Reported measurements

formula	diffusion prefactor D0 (experimental) [cm²/s]
ZnS (powder, reagent grade, mainly wurtzite, possibly 20% sphalerite, for Zn, 993 to 1233 K)	4.5
KCl (Bi2+ ion, for Bi, 673 to 947 K)	0.0056